Reported measurements

In the laboratory, Co2(PO4)Cl (mean over PO4 tetrahedra, for P-O) shows a bond length of 1.536 Å. In the laboratory, Na2K4Te2O8(OH)2(H2O)14 (terminal O, for Te-O) shows a bond length of 1.91 Å. In the laboratory, CsF (NaCl type, for Cs-F) shows a bond length of 3.01 Å. According to lab measurements, Sb2O3(SO3)2 (shortest Sb(III)-O distance, for Sb-O) has a bond length of 1.894 Å. According to lab measurements, SnO (PbO type, for Sn-O) has a bond length of 2.21 Å. According to lab measurements, ThO2 (fluorite, for Th-O) has a bond length of 2.42 Å. In the laboratory, Al2O3 (R-3c, corundum, shorter of two Al-O distances, for Al-O) shows a bond length of 1.85 Å. In the laboratory, K2NH(SO3)2 (C2/c, mean, corrected for libration, for S-O) shows a bond length of 1.453 Å.